Laboratory data

Experiments find that LiFePO4 (powder, olivine) has a unit cell of b = 6.002 Å. Experiments find that Na0.52Ca0.48Al1.48Si2.52O8 (andesine (high-temperature)) has a unit cell of a = 8.176 Å, b = 12.879 Å, c = 7.107 Å. Experiment gives Na (bcc) a unit cell of a = 4.291 Å. Experiments find that Nd5Fe2B6 (R-3m, 298 K) has a unit cell of c = 24.17 Å. Experiment gives ThSe2 (PbCl2 type) a unit cell of a = 4.435 Å, b = 7.629 Å, c = 9.085 Å. Experiments find that Fe2B (tetragonal) has a unit cell of a = 5.109 Å. Experiments find that C (Fm-3m, fcc carbon) has a unit cell of a = 3.552 Å. Experiment gives Sr4Ni3O9 (P321) a unit cell of a = 9.447 Å, c = 7.825 Å. Experiment gives La (Fm-3m, ccp, 566 K) a unit cell of a = 5.314 Å. Experiments find that Pd3B (Fe3C type) has a unit cell of a = 5.463 Å, b = 7.567 Å, c = 4.852 Å. Experiment gives TmVO3 (orthorhombic) a unit cell of a = 5.237 Å, b = 5.573 Å, c = 7.545 Å. Experiments find that Zr0.91Sn0.09TiO4 (ceramic, disordered (high-temperature form), quenched, cation-disordered) has a unit cell of b = 5.49 Å, c = 5.03 Å.